Reported measurements

[lab-measured] TiB2 (ceramic, sintered): resistivity = 30 μΩ cm
[lab-measured] Cu (vacuum-melted, oxygen-free, 298 K): resistivity = 1.72 μΩ cm
[lab-measured] Hf (293 K): resistivity = 31 μΩ cm
[lab-measured] Ag (printed as electrical conductivity, 273 K): resistivity = 1.52 μΩ cm
[lab-measured] TaC (ceramic): resistivity = 20 μΩ cm
[lab-measured] Sn (polycrystal, 99.8% minimum purity, 293 K): resistivity = 11.5 μΩ cm
[lab-measured] Fe0.512Ni0.488 (400 K): resistivity = 43.7 μΩ cm
[lab-measured] Cs (ideal, residual resistivity subtracted, 295 K): resistivity = 19.96 μΩ cm
[lab-measured] Co2Si: resistivity = 40 μΩ cm
[lab-measured] Cu0.683Ni0.317 (polycrystal, 293 K): resistivity = 36.72 μΩ cm
[lab-measured] C (graphite, conductivity, natural graphite (Ticonderoga), along c, 300 K): resistivity = 5000 μΩ cm
[lab-measured] Sb (273 K): resistivity = 38 μΩ cm
[lab-measured] Fe (293 K): resistivity = 9.72 μΩ cm
[lab-measured] VC (293 K): resistivity = 60 μΩ cm
[lab-measured] CrN (fcc): resistivity = 640 μΩ cm
[lab-measured] Co (P63/mmc, hcp (A3), 273 K): resistivity = 5.57 μΩ cm
[lab-measured] Ag0.5968Pd0.4032 (350 K): resistivity = 21.6 μΩ cm
[lab-measured] Be (99.99 wt% pure, in the basal plane, 273 K): resistivity = 2.72 μΩ cm
[lab-measured] Pt0.779Rh0.221 (13 wt% Rh): resistivity = 19.6 μΩ cm
[lab-measured] Cu (293 K): resistivity = 1.62 μΩ cm
[lab-measured] Os (hcp): resistivity = 9 μΩ cm
[lab-measured] Cu0.2562Au0.7438 (273 K): resistivity = 10.7 μΩ cm
[lab-measured] Cu (electrical conductivity, 273 K): resistivity = 1.55 μΩ cm
[lab-measured] Mo: resistivity = 5.57 μΩ cm
[lab-measured] U (α, 273 K): resistivity = 29 μΩ cm
[lab-measured] Pb (273 K): resistivity = 19.26 μΩ cm
[lab-measured] Ag (electrical conductivity, 298 K): resistivity = 1.49 μΩ cm
[lab-measured] Hg (rhombohedral, along c, 85.65 K): resistivity = 5.57 μΩ cm
[lab-measured] TiSi (bulk material, depends strongly on preparation): resistivity = 39.3 μΩ cm
[lab-measured] Mg (293 K): resistivity = 4.61 μΩ cm
[lab-measured] W (3073 K): resistivity = 104 μΩ cm
[lab-measured] Al (electrical conductivity, 300 K): resistivity = 2.8237 μΩ cm